Reported measurements

| formula | refractive index, measured |
|---|---|
| CsCl (at 589 nm, cation coordination 6, mean if anisotropic) | 1.534 |